Laboratory data

## Fe2O3 (γ, 293 K)
Measured results
density: 4.9 g/cm³

## HfS1.33 (Fd-3m, NaCl type superstructure, directly measured, not X-ray density)
Measured results
density: 7.8 g/cm³